As measured, Hg2NOH(H2O)2 is found to have a formation enthalpy of -139 kcal/mol.

Na2S2O3(H2O)5 was studied experimentally, and its formation enthalpy equals -614 kcal/mol.

WO3 was studied experimentally, and its formation enthalpy equals -200 kcal/mol.

As measured, AuF3 (298 K) is found to have a formation enthalpy of -83 kcal/mol.

CeAl4 (298 K) was studied experimentally, and its formation enthalpy equals -42 kcal/mol.

As measured, CuSO4(H2O)3 (A, 298 K) is found to have a formation enthalpy of -402 kcal/mol.

LuI3 (hexagonal) was studied experimentally, and its formation enthalpy equals -133 kcal/mol.

As measured, NaO2 (298 K) is found to have a formation enthalpy of -62 kcal/mol.

As measured, Sr3(AsO4)2 (298 K) is found to have a formation enthalpy of -801 kcal/mol.

As measured, AgF(H2O)4 is found to have a formation enthalpy of -332 kcal/mol.

CeMg3 (298 K) was studied experimentally, and its formation enthalpy equals -17 kcal/mol.

As measured, KH2PO4 (298 K) is found to have a formation enthalpy of -373 kcal/mol.

As measured, PCl5 is found to have a formation enthalpy of -109 kcal/mol.

Hg(CNO)2 (fulminate) was studied experimentally, and its formation enthalpy equals 64 kcal/mol.

Ca2Al2SiO7 (gehlenite, 298 K) was studied experimentally, and its formation enthalpy equals -957 kcal/mol.

As measured, CaCO3 (calcite, 298 K) is found to have a formation enthalpy of -289 kcal/mol.